Laboratory data

- TiC ((111) face, 500 g load, along [110]): Knoop hardness (measured) 2190 kgf/mm²
- GaAs (100 g load): Knoop hardness (measured) 590 kgf/mm²
- C (Fd-3m, diamond, 298 K): Knoop hardness (measured) 8500 kgf/mm²
- ZnS (polycrystal, CVD from elemental sulfur, preliminary data): Knoop hardness (measured) 215 kgf/mm²
- MgO: Knoop hardness (measured) 675 kgf/mm²
- Y2O3: Knoop hardness (measured) 700 kgf/mm²
- MnSe ((110) face, along [1-10]): Knoop hardness (measured) 48 kgf/mm²
- TaC: Knoop hardness (measured) 1650 kgf/mm²
- TiO2 (500 g load, random direction): Knoop hardness (measured) 879 kgf/mm²
- MgAl2O4 (ceramic, spinel, 0.1 kgf load, dense): Knoop hardness (measured) 1700 kgf/mm²
- CaSO4(H2O)2 (gypsum, 100 g load): Knoop hardness (measured) 32 kgf/mm²
- SiO2 (quartz, nominal value): Knoop hardness (measured) 820 kgf/mm²
- TlCl (500 g load): Knoop hardness (measured) 12.8 kgf/mm²
- CaF2 (fluorite, approximate value): Knoop hardness (measured) 160 kgf/mm²
- MgAl2O4 (spinel): Knoop hardness (measured) 1600 kgf/mm²
- Fe3O4 (cubic): Knoop hardness (measured) 700 kgf/mm²
- ZnS (grade ZnS(m)): Knoop hardness (measured) 160 kgf/mm²
- SiB4 (hexagonal): Knoop hardness (measured) 2400 kgf/mm²
- WC: Knoop hardness (measured) 1850 kgf/mm²
- ZrC (face-centred cubic, 273 K): Knoop hardness (measured) 2000 kgf/mm²
- C (Fd-3m, polycrystal, diamond, 100 g load): Knoop hardness (measured) 7000 kgf/mm²
- MgF2 (tetragonal): Knoop hardness (measured) 415 kgf/mm²
- Ge (873 K): Knoop hardness (measured) 176 kgf/mm²
- Si3N4 (ceramic, hot-pressed, 1 kg load): Knoop hardness (measured) 1460 kgf/mm²
- SiO2 (quartz, typical value): Knoop hardness (measured) 840 kgf/mm²
- SiC (100 g load, green crystal): Knoop hardness (measured) 2875 kgf/mm²
- ZrC (face-centred cubic, 1173 K): Knoop hardness (measured) 300 kgf/mm²
- Al2O3 (sapphire, 1 kg load): Knoop hardness (measured) 1370 kgf/mm²
- ZrC (face-centred cubic, 293 K): Knoop hardness (measured) 2100 kgf/mm²
- Ni (film, electroplated bright nickel test block, 100 gf load): Knoop hardness (measured) 631.9 kgf/mm²
- WB (tetragonal): Knoop hardness (measured) 3700 kgf/mm²
- SrF2: Knoop hardness (measured) 144 kgf/mm²